Measured properties

- Cr0.6Ir0.4 (P63/mmc, hcp): superconducting temperature (experimental) 0.4 K
- ZrP1.25Se0.75 (P4/nmm, PbFCl type, onset, nominal composition): superconducting temperature (experimental) 6.31 K
- Cd43Sb57 (γ, simple hexagonal, quenched high-pressure phase, at 1 atm): superconducting temperature (experimental) 4.9 K
- YBa2Cu3O6.97 (mean-field Tc from specific-heat jump): superconducting temperature (experimental) 91.1 K
- Zn1.1Mo6S8 (R-3, Chevrel phase): superconducting temperature (experimental) 3.6 K
- LiFeAs (P4/nmm, Cu2Sb type, stoichiometric, undoped): superconducting temperature (experimental) 18 K
- EuBa2Cu3O7 (orthorhombic YBa2Cu3O7 type, resistive midpoint, oxygen content 7-y): superconducting temperature (experimental) 94.9 K
- ErRh1.1Sn3.6: superconducting temperature (experimental) 1.36 K
- TlBa2Ca3Cu4O11 (1234, oxygen-deficient, O11-delta): superconducting temperature (experimental) 130 K
- NbB (α-TlI type): superconducting temperature (experimental) 8.25 K
- HgBa2Ca5Cu6O14 (P4/mmm, Hg-1256, tetragonal): superconducting temperature (experimental) 107 K
- HgBa2CaCu2O6 (zero pressure): superconducting temperature (experimental) 126 K
- TaC: superconducting temperature (experimental) 10.4 K
- Sr0.86Pr0.14CuO2 (approximate, electron-doped): superconducting temperature (experimental) 46 K
- Nb3Ge (Pm-3n, A15): superconducting temperature (experimental) 21.5 K
- Y2Ba4Cu7O14 (Y247): superconducting temperature (experimental) 40 K
- Cr0.3SiV2.7 (Pm-3n, A15): superconducting temperature (experimental) 11.3 K
- Hf11Nb22Ta23Ti11V22Zr11 (Im-3m): superconducting temperature (experimental) 4.1 K
- NbTc3 (Mn type): superconducting temperature (experimental) 10.5 K
- LuRuB2 (Pnma, LuRuB2 type, orthorhombic): superconducting temperature (experimental) 10 K
- Mo6Se4S4: superconducting temperature (experimental) 1.8 K
- K3C60: superconducting temperature (experimental) 19.5 K
- Be22W (Be22Re type): superconducting temperature (experimental) 4.12 K
- Ta0.75V0.25 (Im-3m, A2): superconducting temperature (experimental) 2.65 K
- DyBa2Cu3O7 (oxygen deficient (O7-x)): superconducting temperature (experimental) 95 K
- LaGe2: superconducting temperature (experimental) 2.65 K
- Hg (solid, zero field): superconducting temperature (experimental) 4.15 K
- PbMo6S7.8Se0.2: superconducting temperature (experimental) 12.1 K
- YBa2Cu3O7 (film, zero resistance, 3 um melt-textured film on unoriented YSZ): superconducting temperature (experimental) 86.5 K
- Pb2Rh (C16): superconducting temperature (experimental) 2.66 K
- Ba2LaCu3O7 (zero resistance): superconducting temperature (experimental) 78 K
- Ti0.4995Nb0.4507Al0.0498 (annealed 1050 C and water quenched): superconducting temperature (experimental) 7.12 K